- (MgO)1(Al2O3)1.74 (spinel, 81.5 wt% Al2O3): density (experimental) 3.604 g/cm³